Al (0.84 at.% Zn, for Zn, 690 to 730 K) by measurement -> activation energy of diffusion 116 kJ/mol
Fe0.887Si0.113 (polycrystal, for Fe, 1073 to 1573 K) by measurement -> activation energy of diffusion 213.9 kJ/mol